| formula | density [g/cm³], measured |
|---|---|
| Ba1.79Na0.89K0.06Ca0.03Fe0.18Al4.69Si11.25O32(H2O)12.8 (harmotome) | 2.4 |
| Sr (293 K) | 2.6 |
| Li2(Si0.25Ge0.75)2O5 (Aem2, orthorhombic, directly measured density) | 3.3 |
| Ba2SiS4 (orthorhombic) | 3.9 |
| Y2O3 (Nd-doped, 2.7e20 Nd per cm3, 198 K) | 5.1 |
| BaSO4 (barite, approximate, 298 K) | 4.5 |
| Zn (298 K) | 7.1 |
| HfB (orthorhombic, theoretical density) | 12 |
| U (isotope 238U) | 19 |
| USi2 (α, tetragonal, theoretical density) | 9 |
| (NH4)2S2O8 (298 K) | 2 |
| CuAl6(PO4)4(OH)8(H2O)4 (P-1, turquoise) | 2.7 |
| Pu (β, body-centred monoclinic, 423 K) | 18 |
| Na2CO3 | 2.5 |
| Cr2B (orthorhombic) | 6.6 |
| FeI2 (P-3m1, C6) | 5.4 |